Reported measurements

Experiment gives Pb(UO2)SiO4(H2O) (kasolite) a unit cell of a = 13.24 Å, b = 6.94 Å, c = 6.7 Å.

Experiment gives Mn0.5Fe2.15O3.3F0.7 (Fd-3m, spinel, fired at 1100-1300 °C under CO2) a unit cell of a = 8.46 Å.

Experiment gives Zr3Fe (orthorhombic, precipitates in Zr-1.2Sn-0.4Fe alloy, about 23 at% Fe) a unit cell of a = 3.3 Å.

Experiment gives Gd2Cl3N0.8 (β, N-deficient, N content approximate) a unit cell of a = 15.29 Å, b = 3.91 Å, c = 10.21 Å.

Experiment gives Cu2Se (orthorhombic, phase coexisting with AgCuSe in Ag0.4Cu1.6Se crystal, 473 K) a unit cell of a = 4.15 Å, b = 7.04 Å, c = 20.57 Å.

Experiment gives Mg2SiO4 (forsterite, 298 K) a unit cell of a = 4.75 Å, b = 10.19 Å, c = 5.98 Å.

Experiments find that K0.92Na0.08AlSi3O8 (low-temperature monoclinic alkali feldspar, natural sample) has a unit cell of a = 8.56 Å, b = 13 Å, c = 7.19 Å.

Experiments find that ZrSi2 (orthorhombic) has a unit cell of a = 3.72 Å, c = 3.67 Å.

Experiments find that Ni3S2 (powder) has a unit cell of a = 5.74 Å, c = 7.13 Å.

Experiment gives Gd3Mn2GaGe2O12 (Ia-3d, ceramic, garnet) a unit cell of a = 12.55 Å.

Experiment gives Ce2O3 (P-3m1, A-type hexagonal, along a) a unit cell of a = 3.88 Å.

Experiment gives CuNd3GeSe7 (hexagonal) a unit cell of a = 10.46 Å.

Experiments find that P4N4Cl8 has a unit cell of a = 10.82 Å, c = 5.95 Å.

Experiments find that Zr (Im-3m, β (bcc, W type), phase stable above 1138 K) has a unit cell of a = 3.61 Å.

Experiment gives CsSc(B2P3O11(OH)3) (orthorhombic) a unit cell of a = 13.05 Å.

Experiments find that Pb0.97La0.03Zr0.52Ti0.48O3 (ceramic, tetragonal perovskite, undoped) has a unit cell of a = 4.04 Å, c = 4.13 Å.

Experiments find that VC (face-centred cubic) has a unit cell of a = 4.18 Å.

Experiment gives CuAlAsO5 (urusovite) a unit cell of b = 10.22 Å.

Experiments find that HgTlAs3S6 (simonite) has a unit cell of a = 5.95 Å, b = 11.4 Å, c = 15.98 Å.

Experiments find that Rb2Mo6Te6 (P63/m) has a unit cell of c = 4.6 Å.

Experiment gives Pt(NH3)2Cl2 a unit cell of a = 8.04 Å, b = 6 Å, c = 5.48 Å.

Experiment gives Sb2Te3 (R-3m, Bi2Te3 type) a unit cell of a = 4.26 Å, c = 30.5 Å.

Experiment gives Au0.09Cu0.792Ge0.118 (P63/mmc, powder, hcp ζ, quenched from 400 °C, 303 K) a unit cell of a = 2.62 Å, c = 4.28 Å.

Experiments find that Sn2SI2 (β, orthorhombic) has a unit cell of a = 17.45 Å.